Measured properties

| compound | thermal conductivity [W/(m K)], lab-measured |
|---|---|
| C (polycrystal, graphite, pyrolytic graphite, highly oriented, processed below 2500 C, in the basal plane, 978 K) | 155 |
| Zn3As2 (300 K) | 2.2 |
| Ti3Si0.5Ge0.5C2 (lattice part, Wiedemann-Franz electronic part subtracted, 298 K) | 1 |
| VSi2 (293 K) | 11.9 |
| Ta (298 K) | 57.1 |
| Cu (commercial-purity copper CW004A) | 400 |
| Bi2Te3 (hexagonal layered) | 2 |
| Ti | 21.76 |
| Pr (hexagonal) | 12.5 |
| Bi0.975Cu0.975SeO (Bi-Cu dual vacancies, 750 K) | 0.37 |
| ZnO (ball-milled sample, 1073 K) | 8 |
| UO2 (unirradiated, corrected to theoretical density, 1523 K) | 2.28 |
| Os (293 K) | 87 |
| Na (bcc, 298 K) | 131.4 |
| BeO (ceramic, α, 99.5% pure, density 2.90 g/cm3, 673 K) | 83.7 |
| TiO2 (298 K) | 8.37 |
| Sr5(PO4)3F (Yb-doped laser material) | 2 |
| Pb (173 K) | 36.5 |
| Al (298 K) | 235.1 |
| TiC (373 K) | 33 |
| PbS (lattice part, 300 K) | 2.51 |
| Mg0.2Co0.2Ni0.2Cu0.2Zn0.2O (Fm-3m, film, rock salt) | 2.9 |
| SrTiO3 (100 K) | 18.5 |
| Ti (773 K) | 15.2 |
| Bi (in the basal plane, 373 K) | 9 |
| UO2 (293 K) | 8.5 |
| BN (polycrystal, pyrolytic, 4.4% porosity, in the basal plane, 300 K) | 390 |
| Zn0.96Al0.04O (polycrystal, 673 K) | 5 |
| HfN (typical recommended value, 298 K) | 22 |
| Cs (273 K) | 37 |
| Al2O3 (ceramic, 99.5% Al2O3, 293 K) | 35 |
| Be (polycrystal, 1000 K) | 91 |